Values from experiment

compound & method & refractive index \\
\hline
SiO2 (amorphous, film, at 1300 nm) & experiment & 1.46 \\
Be2SiO4 (R-3, at 589 nm, phenakite, relative to air, in the basal plane) & experiment & 1.6533 \\
Pd2Si (at 590.4 nm, hexagonal, in the basal plane) & experiment & 2.633 \\
ZrSiO4 (I41/amd, at 589 nm, zircon, mean refractive index) & experiment & 1.952 \\
CaLiAl3BeSi2O10(OH)2 (at 589 nm, bityite, least principal value) & experiment & 1.643 \\
Na6Mg2(SO4)(CO3)4 (Fd-3, at 589 nm, tychite, natural crystal) & experiment & 1.508 \\
LiAlSi4O10 (at 589 nm, petalite, colourless gem stone, least principal value) & experiment & 1.5056 \\
Bi4Ge3O12 (at 480 nm) & experiment & 2.1 \\
Na2H2P2O6(H2O)6 (at 671 nm, least principal value) & experiment & 1.4822 \\
Al2O3 (sapphire, mean index) & experiment & 1.762 \\
CaSiO3 (at 589 nm, parawollastonite, greatest principal value) & experiment & 1.631 \\
Na2HPO4(H2O)12 (at 589 nm, anisotropic crystal) & experiment & 1.4361 \\